Reported measurements

In the laboratory, Al (bulk) shows a superconducting temperature of 1.18 K.